Values from experiment

compound, source, linear thermal expansion coefficient [10⁻⁶/K]
"GeO2 (P42/mnm, rutile, along c, 923 K)", measured, 5.6